Al6Si2O13 (Pbam, mullite) | experimental | static permittivity 6.7